According to lab measurements, Li (standard atomization enthalpy) has a cohesive energy of 161 kJ/mol.
According to lab measurements, La (hexagonal, heat of sublimation, 298 K) has a cohesive energy of 431.2 kJ/mol.